[measured] (Al0.7Cr0.3)2O3 (film, PVD coating on cemented carbide, as-deposited, coating-only value): hardness = 24 GPa
[measured] Ti0.6Zr0.4N (film, arc ion plated): hardness = 32 GPa
[measured] Cr23C6 (face-centred cubic, 298 K): hardness = 9.8 GPa
[measured] AlCrTaTiZrN5 (film, nominal equimolar metals): hardness = 36 GPa
[measured] Ge ((111) face): hardness = 7.12 GPa
[measured] AlCrSiTiVN5 (film, nominal equimolar metals): hardness = 31 GPa
[measured] CrN (film, 298 K): hardness = 23.3 GPa
[measured] BeO (P63mc, wurtzite): hardness = 12.5 GPa
[measured] TiN (film, magnetron sputtered single layer): hardness = 20 GPa
[measured] AlBCrSiTiN5 (film, nominal equimolar metals): hardness = 25 GPa
[measured] Nb2O5 (film, dual ion beam sputtered): hardness = 6 GPa
[measured] C (Fd-3m, diamond, 298 K): hardness = 84 GPa